Experimental results

Task: give the experimental result for Ga (standard enthalpy of vaporization to monatomic gas at 298 K, 298 K).
Answer: cohesive energy 272 kJ/mol

Task: give the experimental result for Al (enthalpy of atomisation at 298 K, 298 K).
Answer: cohesive energy 314 kJ/mol

Q: What cohesive energy has been measured for Cs (enthalpy of atomization at 298 K, 298 K)?
A: 78 kJ/mol.

Q: What cohesive energy has been measured for Pd (standard enthalpy of atomisation at 298 K, 298 K)?
A: 377 kJ/mol.

Q: What cohesive energy has been measured for K (sublimation energy to atomic gas)?
A: 90 kJ/mol.

Task: give the experimental result for Hf (atomisation enthalpy at 298 K from standard-state element, 298 K).
Answer: cohesive energy 618 kJ/mol

Task: give the experimental result for Fe (enthalpy of atomisation at 298.15 K, 298.15 K).
Answer: cohesive energy 416 kJ/mol

Task: give the experimental result for PbO (298 K).
Answer: cohesive energy 662 kJ/mol

Task: give the experimental result for Ge (heat of atomization).
Answer: cohesive energy 377 kJ/mol

Task: give the experimental result for Tl (enthalpy of atomisation at 298.15 K, 298 K).
Answer: cohesive energy 181 kJ/mol

Task: give the experimental result for P (atomisation enthalpy at 298 K, 298 K).
Answer: cohesive energy 315 kJ/mol

Task: give the experimental result for Ir (enthalpy of atomisation at 298 K, 298 K).
Answer: cohesive energy 669 kJ/mol

Task: give the experimental result for Co (standard enthalpy of vaporization to monatomic gas at 298 K, 298 K).
Answer: cohesive energy 427 kJ/mol

Task: give the experimental result for SiO2 (P3221, α-quartz, enthalpy of atomisation from thermochemical data, 298 K).
Answer: cohesive energy 1860 kJ/mol

Q: What cohesive energy has been measured for Fe (atomisation enthalpy at 298.15 K, 298 K)?
A: 416 kJ/mol.

Q: What cohesive energy has been measured for C (0 K)?
A: 711 kJ/mol.